Cd0.557Mn0.443S (P63mc, wurtzite, phase-boundary composition at 600 C, along a) by measurement -> unit cell a = 4.071 Å
Er2PbSe4 (orthorhombic) by measurement -> unit cell a = 12.541 Å, b = 4.081 Å, c = 14.865 Å
TbCoO3 (orthorhombic, Pbnm setting) by measurement -> unit cell a = 5.202 Å, b = 5.398 Å, c = 7.424 Å
SmBa2Cu3O7 (orthorhombic, fresh sample, oxygen content estimated from cell) by measurement -> unit cell a = 3.855 Å, b = 3.892 Å, c = 11.712 Å
Ho5B2C6 (tetragonal) by measurement -> unit cell a = 7.981 Å, c = 11.561 Å
MnZrF6 (R-3, LiSbF6 type, low-temperature form, at or below 143 K) by measurement -> unit cell c = 14.12 Å
NbVO5 (powder, orthorhombic, nanocrystalline) by measurement -> unit cell a = 11.845 Å, b = 5.513 Å, c = 6.921 Å
KO2 (I4/mmm, tetragonal, C11a type, face-centred tetragonal cell) by measurement -> unit cell a = 5.72 Å, c = 6.72 Å
Ni(OH)2 (P-3m1, brucite type) by measurement -> unit cell c = 4.595 Å
Gd1.1Fe9.8Mo2.2 (I4/mmm, polycrystal, ThMn12 type, nominal composition, dominant phase) by measurement -> unit cell a = 8.58 Å, c = 4.8 Å
PbGa2S4 (orthorhombic) by measurement -> unit cell a = 20.712 Å
Na2H2P2O7(H2O)6 by measurement -> unit cell a = 14.099 Å, b = 6.959 Å, c = 13.455 Å
LiMn2O4 (Fd-3m, powder, spinel, main phase of nominal Li1.02Mn2O4 sample) by measurement -> unit cell a = 8.245 Å
CsCr(SO4)2(H2O)12 (Pa-3, alum) by measurement -> unit cell a = 12.5 Å
PbYb2S4 (orthorhombic, CaFe2O4 type) by measurement -> unit cell a = 11.78 Å, b = 14.08 Å
ErMn2 (P63/mmc, C14) by measurement -> unit cell a = 5.295 Å, c = 8.645 Å